When SiC (β, whisker) is measured, the Young's modulus is 490 GPa.
Researchers measured Be (fibre, along its axis) and found that its Young's modulus is 300 GPa.
When Cd (maximum over directions, in the basal plane) is measured, the Young's modulus is 81.4 GPa.
Researchers measured Ti (commercial purity) and found that its Young's modulus is 114 GPa.
Researchers measured Ti2SC (polycrystal, hexagonal MAX phase, 298 K) and found that its Young's modulus is 292 GPa.
Researchers measured W and found that its Young's modulus is 394 GPa.
When Fe (polycrystal, α, maximum over directions in textured polycrystal, 298 K) is measured, the Young's modulus is 265 GPa.
When SiC (ceramic, sintered, density 3.1 g/cm3, 298 K) is measured, the Young's modulus is 410 GPa.
When Al2O3 (R-3c, polycrystal, α, continuous fibre, >99 wt% Al2O3) is measured, the Young's modulus is 380 GPa.
Researchers measured Cu (before neutron irradiation) and found that its Young's modulus is 112.09 GPa.
When TiB2 (ceramic, 94.45% dense, hot pressed) is measured, the Young's modulus is 434.9 GPa.
When SiC (discontinuous crystalline fibre) is measured, the Young's modulus is 500 GPa.